Reported measurements

formula	breakdown field (measured) [MV/cm]
Al2O3 (ceramic, 99.5% alumina, ac)	0.087